As measured, SiC (R3m, 33R, exciton energy gap, at 4.2 or 6 K) is found to have a band gap of 3.0 eV. As measured, Mg3P2 (approximate value) is found to have a band gap of 1.6 eV. ZnS (F-43m, zincblende, 2 K) was studied experimentally, and its band gap equals 3.8 eV. As measured, Al2O3 (amorphous, film, XPS O1s loss onset) is found to have a band gap of 7.3 eV. ZnSiP2 was studied experimentally, and its band gap equals 2.1 eV. PbSb2S4 (zinkenite, orthorhombic, photoconductivity spectra, 77 K) was studied experimentally, and its band gap equals 1.4 eV. ZnSe (P63mc, wurtzite, direct, low temperature, transmission and reflectivity) was studied experimentally, and its band gap equals 2.8 eV. InSb (zincblende, direct, 0 K) was studied experimentally, and its band gap equals 0.2 eV.